Measured properties

- ZrC (face-centred cubic, 1253 K): resistivity (lab-measured) 140 μΩ cm
- YB6 (ceramic, sintered, 298 K): resistivity (lab-measured) 39 μΩ cm
- Zn (hcp, electrical conductivity, 273 K): resistivity (lab-measured) 5.6 μΩ cm
- Hf (473 K): resistivity (lab-measured) 60 μΩ cm
- WC (hexagonal, 293 K): resistivity (lab-measured) 20 μΩ cm
- TiSi2 (298 K): resistivity (lab-measured) 18 μΩ cm
- CuTi2S4 (Fd-3m, spinel, 298 K): resistivity (lab-measured) 400 μΩ cm
- Ni (813 K): resistivity (lab-measured) 40 μΩ cm